Values from experiment

By experiment, one obtains for Na (bcc, 273 to 373 K) a linear thermal expansion coefficient of 72 10⁻⁶/K.
By experiment, one obtains for LaMnO3 a linear thermal expansion coefficient of 11 10⁻⁶/K.
By experiment, one obtains for Mo (polycrystal, unannealed wire, mean coefficient up to this temperature, 773 K) a linear thermal expansion coefficient of 5.1 10⁻⁶/K.
By experiment, one obtains for SiO2 (amorphous, substrate, approximate) a linear thermal expansion coefficient of 0.4 10⁻⁶/K.
By experiment, one obtains for Si3N4 (β, in the basal plane, 273 to 1273 K) a linear thermal expansion coefficient of 3.2 10⁻⁶/K.
Measurements on ZrC yield a linear thermal expansion coefficient of 6.8 10⁻⁶/K.
By experiment, one obtains for Al (mean, 99.99% Al, 293 to 373 K) a linear thermal expansion coefficient of 24 10⁻⁶/K.
By experiment, one obtains for W (mean coefficient, 2222 K) a linear thermal expansion coefficient of 7.2 10⁻⁶/K.